{"formula": "LaAlO3 (perovskite)", "source": "lab-measured", "unit cell": "a = 3.78 Å"}
{"formula": "C12SbCl3.9 (stage 1 graphite intercalation compound, c-axis identity period (layer repeat))", "source": "lab-measured", "unit cell": "c = 9.5 Å"}
{"formula": "Sr2P2O7 (β, tetragonal)", "source": "lab-measured", "unit cell": "a = 6.92 Å, c = 24.79 Å"}
{"formula": "MgCuBi (cubic, CaF2-related)", "source": "lab-measured", "unit cell": "a = 6.26 Å"}